Measured properties

By experiment, one obtains for Ti (P63/mmc, hcp, heat of atomization at 298 K, 298 K) a cohesive energy of 470 kJ/mol.
Measurements on Na (enthalpy of atomization at 298.15 K, 298.15 K) yield a cohesive energy of 107.3 kJ/mol.
Measurements on Te (enthalpy of atomization at 298 K, 298 K) yield a cohesive energy of 192 kJ/mol.
By experiment, one obtains for Au (atomization enthalpy at 298 K, 298 K) a cohesive energy of 368.8 kJ/mol.
Measurements on Si (enthalpy of atomisation at 298 K, 298 K) yield a cohesive energy of 446 kJ/mol.
By experiment, one obtains for Cd (standard enthalpy of atomization at 298 K, 298 K) a cohesive energy of 112 kJ/mol.
Measurements on Ra (atomisation enthalpy) yield a cohesive energy of 159 kJ/mol.
By experiment, one obtains for Am (enthalpy of atomisation) a cohesive energy of 284.1 kJ/mol.
Measurements on Ag (enthalpy of atomization at 298 K, 298 K) yield a cohesive energy of 289.1 kJ/mol.
By experiment, one obtains for Ba (atomisation enthalpy at 298 K, from standard state, 298 K) a cohesive energy of 177.8 kJ/mol.
Measurements on Rb (bcc, standard enthalpy of atomization, 298 K) yield a cohesive energy of 81 kJ/mol.
By experiment, one obtains for Al (standard enthalpy of atomisation) a cohesive energy of 324 kJ/mol.